Values from experiment

- ZnO (hexagonal 6mm, clamped (constant strain), in the basal plane): static permittivity (experimental) 8.6
- Na0.5K0.5NbO3 (at 1-100 kHz): static permittivity (experimental) 657
- Li2Ti0.76(Mg0.3333Nb0.6667)0.24O3 (ceramic, at microwave frequency): static permittivity (experimental) 21
- Pb0.16La0.56Mg0.5W0.5O3 (ceramic, perovskite, A-site vacancies ordered, microwave frequency): static permittivity (experimental) 29
- LiTaO3 (point group 3m, along c, 303 K): static permittivity (experimental) 43
- CaSmAlO4 (ceramic, microwave frequency (GHz)): static permittivity (experimental) 18
- YHoBaCuO5 (ceramic, at 10.7 GHz): static permittivity (experimental) 14
- BiNbO4 (ceramic, at 4.3 GHz): static permittivity (experimental) 43
- Li2SO4(H2O) (tensor component 33, along c, 298 K): static permittivity (experimental) 6.5
- LiIO3 (clamped, along c): static permittivity (experimental) 6
- MgAl2O4 (ceramic, spinel, at 1 MHz): static permittivity (experimental) 8.3
- Ba(Zn0.3333Nb0.6667)O3 (ceramic, microwave frequency): static permittivity (experimental) 41
- LiNbO3 (clamped, congruent, 2 mol% ZrO2, along c, 298 K): static permittivity (experimental) 25
- NaCl (cubic, 298 K): static permittivity (experimental) 5.6
- Sr0.48Ba0.52Nb2O6: static permittivity (experimental) 385
- CuInSe2 (I-42d, chalcopyrite, in the basal plane): static permittivity (experimental) 16
- WSe2 (in the basal plane): static permittivity (experimental) 16
- BeO (alpha, 300 K): static permittivity (experimental) 7.7
- Al2O3 (film, ALD film, after annealing at 1000 C, highest reported): static permittivity (experimental) 11
- SiO2 (quartz, unclamped, in the basal plane): static permittivity (experimental) 4.5
- Pb0.94Sr0.06Ti0.47Zr0.53O3 (ceramic): static permittivity (experimental) 1300
- La0.5Na0.5TiO3 (ceramic, at microwave frequency): static permittivity (experimental) 122
- S (slowly varying field, along b): static permittivity (experimental) 4
- KAl3Si3O10(OH)2 (mica, 293 K): static permittivity (experimental) 7
- GdTiTaO6 (ceramic, microwave frequency): static permittivity (experimental) 38
- ZnS (clamped, component 11, at 10 kHz, 77 K): static permittivity (experimental) 8.1
- Se (amorphous, 100 Hz to 10 GHz, 298 K): static permittivity (experimental) 6
- S (at 0.1-1 kHz, along a, 298 K): static permittivity (experimental) 3.8
- PbTiO3 (ceramic, commercial transducer ceramic, may be modified): static permittivity (experimental) 215
- CsI (Pm-3m, CsCl structure, 500 Hz to 20 MHz, 300 K): static permittivity (experimental) 6.6
- BaTiO3 (ceramic, fine-grained (about 1 um or less), untwinned, stressed; approximate, 298 K): static permittivity (experimental) 2000
- Si3N4 (ceramic, at 1 MHz, commercial substrate, likely contains sintering aids): static permittivity (experimental) 9